[experimental] Cr (Im-3m, bcc, bulk, spin-density wave): Néel temperature = 312 K
[experimental] FeOOH (α (goethite)): Néel temperature = 393 K
[experimental] BiFeO3 (R3c, G-type): Néel temperature = 643 K
[experimental] RbO2 (probably antiferromagnetic): Néel temperature = 15 K
[experimental] EuTe (Fm-3m, NaCl type, AF-II): Néel temperature = 9.58 K
[experimental] NdNiO3 (film, on cooling, approximate, thin film on substrate): Néel temperature = 210 K
[experimental] TbFeO3 (Fe sublattice): Néel temperature = 650 K
[experimental] CaFe2As2 (ThCr2Si2 type, approximate, Fe sublattice ordering): Néel temperature = 170 K
[experimental] HoPO4 (I41/amd, zircon): Néel temperature = 1.39 K
[experimental] AmAs (Fm-3m, NaCl type): Néel temperature = 13 K
[experimental] Ca1.91Sr0.09RuO4 (Pbca, S-Pbca): Néel temperature = 141 K
[experimental] U2Os3Al9 (Cmcm, Y2Co3Ga9 type): Néel temperature = 7 K
[experimental] UTl3 (Pm-3m, AuCu3 type): Néel temperature = 90 K
[experimental] Mn3Fe2Si3: Néel temperature = 162 K
[experimental] Cr3Se4 (monoclinic): Néel temperature = 80 K
[experimental] EuHfO3 (orthorhombic perovskite): Néel temperature = 3.9 K